composition	activation energy of diffusion (experimental) [kJ/mol]
Cu0.834Sn0.166 (polycrystal, for Cu, 811 to 998 K)	83
Ag (chemical diffusion, 0-8.5 at.% Mn, for Mn, 849 to 1206 K)	179.6